Laboratory data

By experiment, one obtains for TiB2 (hexagonal) a formation enthalpy of -70 kcal/mol.
By experiment, one obtains for UBe13 (298 K) a formation enthalpy of -39 kcal/mol.
Measurements on K2HPO4 (298 K) yield a formation enthalpy of -424.4 kcal/mol.
By experiment, one obtains for Li2Si2O5 (crystalline, from the elements, 298 K) a formation enthalpy of -602.5 kcal/mol.
By experiment, one obtains for Tl2O (298 K) a formation enthalpy of -43.18 kcal/mol.
By experiment, one obtains for KAl(SO4)2(H2O)2 (298 K) a formation enthalpy of -742 kcal/mol.